Experimental results

HgO (montroydite, Pnma setting, 298 K) | experimental | unit cell a = 6.608 Å, b = 5.518 Å, c = 3.519 Å
CdP4 (monoclinic) | experimental | unit cell a = 5.27 Å, b = 5.19 Å, c = 7.66 Å
Ag2F (P-3m1, anti-CdI2 type) | experimental | unit cell a = 2.989 Å
XeF2 (tetragonal) | experimental | unit cell a = 4.315 Å, c = 6.99 Å
YClH0.91 (R-3m, ZrCl type) | experimental | unit cell a = 3.753 Å, c = 27.375 Å
NH4PuO2CO3 (P63/mmc, hexagonal) | experimental | unit cell a = 5.09 Å, c = 10.39 Å
H2Ca5(AsO4)4(H2O)4 (sainfeldite) | experimental | unit cell a = 18.64 Å, b = 9.81 Å, c = 10.12 Å
Y6MnGe2S14 (P63) | experimental | unit cell a = 9.81 Å, c = 5.75 Å
Ni50Mn28Ga22 (polycrystal, 5M martensite, tetragonal, nominal composition, 298 K) | experimental | unit cell a = 5.937 Å, c = 5.572 Å
Dy2Ca2Ba2Cu2Ti4O17 (sextuple perovskite) | experimental | unit cell a = 3.844 Å
CrB (orthorhombic) | experimental | unit cell b = 7.867 Å
Y2Co2Ga (Mo2NiB2 type) | experimental | unit cell a = 5.382 Å, b = 8.457 Å, c = 4.105 Å
Si (Fd-3m, diamond) | experimental | unit cell a = 5.433 Å
ZrN0.36H0.80 (P-3m1, ZrCH type (anti-CdI2)) | experimental | unit cell a = 3.274 Å, c = 5.529 Å
Pb14As3.78Sb2.22S23 (jordanite, monoclinic) | experimental | unit cell a = 8.934 Å, b = 31.891 Å, c = 8.472 Å
CaCe2(CO3)3F2 (parisite-(Ce), monoclinic) | experimental | unit cell a = 12.305 Å, b = 7.106 Å, c = 28.248 Å